Experimental results

| compound | defect level above the valence band [kcal/mol], measured |
|---|---|
| ZnSe (acceptor, for excess Se) | 14 |